Laboratory data

- C (at 589 nm, graphite, along c): refractive index (experimental) 1.81
- Cd (at 589 nm, 298 K): refractive index (experimental) 1.13
- Co(NO3)2(H2O)6 (at 589 nm, monoclinic): refractive index (experimental) 1.52
- NaAlSi2O6(H2O) (at 589 nm, analcite, usual value, isotropic): refractive index (experimental) 1.486
- Na2SO4 (at 589 nm, thenardite, greatest principal value, 298 K): refractive index (experimental) 1.485
- Al2SiO5 (kyanite, approximate average index): refractive index (experimental) 1.72
- Ba3Ge2O7 (at 589 nm, single index given): refractive index (experimental) 1.767
- NaNO3 (at 578 nm, in the basal plane, 298 K): refractive index (experimental) 1.586
- ZnO (P63mc, at 411.27 nm, wurtzite, near absorption edge, along c, 4.2 K): refractive index (experimental) 2.194
- Ba2NaNb5O15 (Cmm2, at 532.1 nm, orthorhombic tungsten bronze, least principal value, 303 K): refractive index (experimental) 2.2502
- BaF2 (at 706 nm): refractive index (experimental) 1.472
- Al2O3 (R-3c, at 9.993e+07 nm, sapphire, microwave, at 3 GHz, in the basal plane): refractive index (experimental) 3.056
- MnO(OH) (at 589 nm, greatest principal value): refractive index (experimental) 2.53
- CaO (Fm-3m, NaCl type, average over various wavelengths): refractive index (experimental) 1.84
- SiO2 (at 589 nm, low-tridymite, synthetic, least principal value): refractive index (experimental) 1.47
- Mn2SiO4 (at 589 nm, tephroite, least principal value): refractive index (experimental) 1.759